Measured properties

## Ca(ClO4)2(N2H4)
Measured results
formation enthalpy: -184.86 kcal/mol

## CrF3 (298.15 K)
Measured results
formation enthalpy: -265 kcal/mol

## CoBr2 (298 K)
Measured results
formation enthalpy: -53.5 kcal/mol

## CsBrO3 (298 K)
Measured results
formation enthalpy: -89.82 kcal/mol